- ZrC (Fm-3m, B1, 293 K): thermal conductivity (measured) 0.2 W/(cm K)
- Cd (P63/mmc, hcp, along c): thermal conductivity (measured) 0.83 W/(cm K)
- Ca0.034Ba0.966TiO3 (specimen density 5.8 g/cm3, 350.7 K): thermal conductivity (measured) 0.036 W/(cm K)
- Pt (high-purity specimen, 600 K): thermal conductivity (measured) 0.732 W/(cm K)
- MgAl7O11.5 (spinel, 190.52 K): thermal conductivity (measured) 0.204 W/(cm K)
- Cd (purity at least 99.9%, 200 K): thermal conductivity (measured) 0.993 W/(cm K)
- C (Fd-3m, diamond, type I, typical, 293 K): thermal conductivity (measured) 9 W/(cm K)
- Y3Al5O12 (ceramic, 293 K): thermal conductivity (measured) 0.105 W/(cm K)
- C (polycrystal, diamond, optical-quality CVD, 0.5 mm thick, 298 K): thermal conductivity (measured) 20 W/(cm K)
- C (Fd-3m, polycrystal, diamond, best CVD sample, 293 K): thermal conductivity (measured) 21.5 W/(cm K)
- CuInS2 (I-42d, chalcopyrite): thermal conductivity (measured) 0.037 W/(cm K)
- GaAs (n+ heavily doped): thermal conductivity (measured) 0.4 W/(cm K)
- CaF2: thermal conductivity (measured) 0.092 W/(cm K)
- Nb (1000 K): thermal conductivity (measured) 0.611 W/(cm K)
- Hf (hcp, 573 K): thermal conductivity (measured) 0.21 W/(cm K)
- W (solid near its melting point): thermal conductivity (measured) 0.895 W/(cm K)
- KCl0.715Br0.285 (15 K): thermal conductivity (measured) 0.168 W/(cm K)
- Zn (300 K): thermal conductivity (measured) 1.21 W/(cm K)
- Y3Al5O12 (Nd-doped, 4.2e19 cm-3, 298 K): thermal conductivity (measured) 0.11 W/(cm K)
- MgAl2O4 (spinel, natural ruby spinel, Cr and Fe impurities, 147.51 K): thermal conductivity (measured) 0.572 W/(cm K)
- Ta (1000 K): thermal conductivity (measured) 0.61 W/(cm K)
- Pt (high-purity specimen, 300 K): thermal conductivity (measured) 0.716 W/(cm K)
- C (Fd-3m, film, diamond, hot-filament CVD film containing some amorphous carbon, 300 K): thermal conductivity (measured) 11 W/(cm K)
- HfO2 (sample purity and density not reported, 1033.2 K): thermal conductivity (measured) 0.0167 W/(cm K)